Experimental results

When MnSiO3 (rhodonite, natural mineral) is measured, the static permittivity is 7.1.

When CaCu3Ti3.8Fe0.2O12 (perovskite type, measurement frequency not stated; may include extrinsic barrier-layer contribution) is measured, the static permittivity is 87.

Researchers measured Si3N4 (amorphous, film, approximate) and found that its static permittivity is 7.6.

Researchers measured Ba4.2Sm9.2Ti18O54 (ceramic, at 4.6 GHz) and found that its static permittivity is 82.5.